Values from experiment

When BeAl2O4 (at 589 nm, chrysoberyl) is measured, the refractive index is 1.75. Researchers measured Al(OH)3 (at 589 nm, III, possibly amorphous) and found that its refractive index is 1.583. Researchers measured Sb2O3 (at 589.6 nm, orthorhombic (valentinite), least principal value) and found that its refractive index is 2.18. When Si (at 5000 nm) is measured, the refractive index is 3.42. When BaSO4 (powder, barite, pigment, mean index) is measured, the refractive index is 1.64. When SiO2 (at 299792 nm, quartz, at 1 THz) is measured, the refractive index is 2.109. Researchers measured Mg2.92Mn1.75Zn2.33(SO4)(OH)12(H2O)4 (at 589 nm, δ-mooreite, greatest principal value) and found that its refractive index is 1.585. Researchers measured Ca3Fe2O6(CaSO4)3(H2O)32 (at 589 nm, mean index of fine needles) and found that its refractive index is 1.49.